Measured properties

composition, source, refractive index
Mg3Si4O10(OH)2 (talc), measured, 1.57
"SiO2 (at 589 nm, quartz, mean of the principal indices)", measured, 1.548
"HgGa2S4 (at 632.8 nm, along c, 298 K)", measured, 2.5349
Au (at 619.9 nm), measured, 0.194
"MgF2 (at 7000 nm, in the basal plane)", measured, 1.3044
"(CaSO4)3(Na2SO4)5(H2O)6 (at 589 nm, hydroglauberite, alpha' as observed on grains, least principal value)", measured, 1.488
"BeAl2O4 (chrysoberyl, yellow light, greatest principal value)", measured, 1.7565
"LiFePO4 (at 589 nm, triphylite, greatest principal value)", measured, 1.702